Reported measurements

formula, source, size of the conduction band offset [eV]
"HfO2 (ALD HfO2, with Al0.25Ga0.75N, HfO2's edge is higher)", measured, 1.1
"Al2O3 ((0001) face, GaN (0001) surface, with GaN, Al2O3's edge is higher)", measured, 2.2
"Ga2O3 (ALD-deposited HfSiO4 film, from valence offset and gaps, with HfSiO4, HfSiO4's edge is higher)", measured, 2.38
"SiO2 (amorphous, film, (100) face, with Si)", measured, 3.25